Measurements on ReI4 (nearly amorphous solid, for Re) yield an effective paramagnetic moment of 0.9 μB.
Measurements on Bi24Mn2O39 (I23, powder, gamma-Bi2O3 type, for Mn) yield an effective paramagnetic moment of 4.4 μB.
Measurements on PrCd (Pm-3m, CsCl type, sample with excess rare earth, for Pr) yield an effective paramagnetic moment of 3.2 μB.
By experiment, one obtains for Os(NH3)6OsBr6 (room-temperature moment per Os atom, for Os, 298 K) an effective paramagnetic moment of 1.7 μB.
By experiment, one obtains for YbPdSb (F-43m, MgAgAs type, for Yb) an effective paramagnetic moment of 4.4 μB.
By experiment, one obtains for Al65Cu20Fe15 (Pm-3m, film, CsCl structure, all moment assigned to Fe, for Fe) an effective paramagnetic moment of 0.24 μB.
Measurements on DyRhIn5 (P4/mmm, HoCoGa5 type, Curie-Weiss fit above 150 K, 0.1 T, for Dy, along [110]) yield an effective paramagnetic moment of 10 μB.
By experiment, one obtains for TbO2 (apparent moment at room temperature, for Tb, 300 K) an effective paramagnetic moment of 7.9 μB.
Measurements on K2Re(NCS)6 (for Re, 300 K) yield an effective paramagnetic moment of 3 μB.
By experiment, one obtains for Gd3Al2 (polycrystal, for Gd) an effective paramagnetic moment of 8.3 μB.
By experiment, one obtains for CaRuO3 (Pnma, polycrystal, orthorhombic perovskite, for Ru) an effective paramagnetic moment of 3 μB.
Measurements on TbAs (Fm-3m, for Tb) yield an effective paramagnetic moment of 9.7 μB.
Measurements on Sb0.92V1.08O4 (powder, rutile type, approximate value, reduced sample, for V) yield an effective paramagnetic moment of 2.8 μB.
Measurements on TiF3 (effective moment at the stated temperature, for Ti, 300 K) yield an effective paramagnetic moment of 1.8 μB.
By experiment, one obtains for DyAg2In (Fm-3m, L2_1 (Heusler), for Dy) an effective paramagnetic moment of 10 μB.
Measurements on (NH4)2Ni(SO4)2(H2O)6 (for Ni, 80 K) yield an effective paramagnetic moment of 3.2 μB.
Measurements on CoSe2 (Pa-3, pyrite, Curie-Weiss fit at high temperatures, for Co) yield an effective paramagnetic moment of 1.8 μB.
By experiment, one obtains for NpB2C (R-3m, polycrystal, ThB2C type, modified Curie-Weiss fit, approximate, for Np) an effective paramagnetic moment of 1.6 μB.
Measurements on Ni(N2H4)2(NO2)2 (for Ni) yield an effective paramagnetic moment of 2.8 μB.
By experiment, one obtains for Fe (α, for Fe) an effective paramagnetic moment of 3.2 μB.
Measurements on Fe0.05TaSe2 (2H, for Fe, in the basal plane) yield an effective paramagnetic moment of 3.2 μB.
Measurements on VONH2 (for V) yield an effective paramagnetic moment of 2.2 μB.
Measurements on GdAg2Si2 (for Gd) yield an effective paramagnetic moment of 8 μB.
Measurements on CeIr4P9Ge3 (Im-3, filled skutterudite, for Ce) yield an effective paramagnetic moment of 2.2 μB.
Measurements on NiSO4(H2O)6 (for Ni) yield an effective paramagnetic moment of 3.2 μB.
By experiment, one obtains for MnTe2 (for Mn) an effective paramagnetic moment of 5.8 μB.
By experiment, one obtains for Co0.05Mg0.95Al2O4 (Fd-3m, spinel, quenched from 1073 K, for Co) an effective paramagnetic moment of 4.4 μB.
Measurements on AlFeF5(H2O)2 (powder, Curie-Weiss fit 3-300 K, for Fe) yield an effective paramagnetic moment of 5.2 μB.
Measurements on Rb2RuBr6 (approximate, for Ru, 298 K) yield an effective paramagnetic moment of 2.8 μB.
By experiment, one obtains for FeAs1.94Se0.06 (per Fe(III) ion, not per all Fe, for Fe) an effective paramagnetic moment of 1.9 μB.
By experiment, one obtains for Cs2RuF6 (K2GeF6 type, for Ru) an effective paramagnetic moment of 3 μB.
By experiment, one obtains for CrOCl3 (for Cr) an effective paramagnetic moment of 1.8 μB.